Reported measurements

formula & method & formation enthalpy [kJ/mol] \\
\hline
Na2CO3(H2O)10 (298 K) & experiment & -4083.6 \\
MoS2 (298 K) & experiment & -252.7 \\
CoF2 (298 K) & experiment & -661.1 \\
Tl2CO3 (298.15 K) & experiment & -699.6 \\
Ta2O5 (298 K) & experiment & -2093 \\
Fe3O4 & experiment & -1118.4 \\
CaHg3 (298 K) & experiment & -180 \\
PCl5 (298 K) & experiment & -443 \\
MgAl2O4 (Fd-3m, spinel) & experiment & -2307.8 \\
CuBr2 (monoclinic) & experiment & -143 \\
KOH (298 K) & experiment & -424.1 \\
TcO2 (298.15 K) & experiment & -457.8 \\